As measured, ScGaZn6O9 (P63/mmc, (1,6)-type) is found to have a unit cell of a = 3.258 Å, c = 43.24 Å.